Experimental results

composition, source, Curie temperature [K]
"Ni (Fm-3m, fcc)", measured, 629
VI3 (approximate), measured, 50